composition & method & standard entropy [J/(mol K)] \\
\hline
MgSO4(H2O)1 (298 K) & experiment & 126.3 \\
AlF3 (R32, D0_14 type, 298 K) & experiment & 66.5 \\
I2 (298 K) & experiment & 116 \\
Ag2CO3 (298 K) & experiment & 167.5 \\
CdS (hexagonal, 298 K) & experiment & 69 \\
Ba(IO3)2(H2O) (monoclinic) & experiment & 323 \\
SrBi2Ta2O9 (298.15 K) & experiment & 339.2 \\
Au2P3 (298 K) & experiment & 157 \\
HgS (α) & experiment & 82 \\
TiC (cubic, 298 K) & experiment & 24.7 \\
Fe0.95O (wüstite, 298 K) & experiment & 57.59 \\
Ca2MgSi2O7 (298 K) & experiment & 209.2 \\
K3AlF6 & experiment & 284.5 \\
NiF2 (298 K) & experiment & 73.7 \\
Ga2Te3 (298 K) & experiment & 222.59 \\
Tl2Te (298 K) & experiment & 174.1 \\
CdI2 (hexagonal, 298 K) & experiment & 158.3 \\
PbSO4 (anglesite, 298.15 K) & experiment & 148.5 \\
TiO2 (tetragonal (γ), 298 K) & experiment & 50 \\
SiO2 (α-tridymite) & experiment & 44 \\
P4O10 (trigonal, 298 K) & experiment & 229 \\
Sn (298 K) & experiment & 51.55 \\
LiClO4 (298 K) & experiment & 119.5 \\
PbO (yellow, 298 K) & experiment & 68.75 \\
Na2SO4 (V, 298 K) & experiment & 149.64 \\
Ni(OH)2 (trigonal, 298 K) & experiment & 80 \\
SbBr3 (orthorhombic, 298 K) & experiment & 210 \\
P4O10 (298 K) & experiment & 222.8 \\
NaAlSi3O8 (high albite, 298 K) & experiment & 228.7 \\
Pb3O2(SO4) (298 K) & experiment & 294.24 \\
Li2O2 (298 K) & experiment & 56 \\
MgCr2O4 (picrochromite, 298 K) & experiment & 118.3 \\